Values from experiment

## Au (approximate value)
Measured results
Young's modulus: 79 GPa

## MgAl2O4 (Fd-3m, spinel)
Measured results
Young's modulus: 275 GPa

## CaCO3 (R-3c, calcite, along c)
Measured results
Young's modulus: 57.6 GPa

## ZrSiO4 (I41/amd, zircon, approximate, 298 K)
Measured results
Young's modulus: 230 GPa